Laboratory data

DyBr3 was studied experimentally, and its density equals 4.78 g/cm³.

As measured, K2PtI6 is found to have a density of 5.18 g/cm³.